Reported measurements

Al (monovacancy enthalpy, suggested value) | measured | vacancy formation energy 0.66 eV
Cu (fcc, zero-Zn end of Cu-Zn alloy series) | measured | vacancy formation energy 1.14 eV